Laboratory data

According to lab measurements, Lu3Fe5O12 (Ia-3d, garnet, dodecahedral site, shorter of two distances, for Lu-O) has a bond length of 2.326 Å.
According to lab measurements, NaCl (for Na-Cl) has a bond length of 2.78 Å.
In the laboratory, S (chain polymer, within the chain, for S-S) shows a bond length of 2.07 Å.
In the laboratory, MnNb3S6 (P6322, ordered 2s-NbS2 type, Nb(2) site, shorter of two, for Nb-S) shows a bond length of 2.47 Å.
According to lab measurements, K4OBr2 (I4/mmm, anti-K2NiF4 type, for K-Br) has a bond length of 3.282 Å.
In the laboratory, Ti2AlC (P63/mmc, H-phase (Cr2AlC type), for Ti-C) shows a bond length of 2.12 Å.
In the laboratory, EuNi2P2 (I4/mmm, ThCr2Si2 type, for Ni-Ni) shows a bond length of 2.79 Å.
According to lab measurements, KTeF5 (for Te-F) has a bond length of 1.94 Å.
In the laboratory, (ClS)2N(MoCl5(NSCl)) (P21/c, in anion, for N-S) shows a bond length of 1.59 Å.
According to lab measurements, Os (P63/mmc, hcp, mean over the twelve nearest neighbours, for Os-Os) has a bond length of 2.7 Å.
According to lab measurements, KH3(SeO4)2 (mean Se-O to non-hydroxyl oxygen, H2SeO4 unit, for Se-O) has a bond length of 1.603 Å.
In the laboratory, RbAuO2 (Cmcm, KCuO2 type, for Au-O) shows a bond length of 2.08 Å.
According to lab measurements, Tl2Ba2CuO6.080 (Tl-2201, tetragonal, sample with Tc 48 K, for Cu-O) has a bond length of 1.9314 Å.
In the laboratory, Mo2BC (Mo2BC type (oC16), for Mo-C) shows a bond length of 2.08 Å.
In the laboratory, Na6Cu(P2O7)2(H2O)16 (terminal O, for P-O) shows a bond length of 1.515 Å.
In the laboratory, MgHAsO4(H2O)4 (brassite, shorter As-O bonds; a longer one is listed separately, for As-O) shows a bond length of 1.67 Å.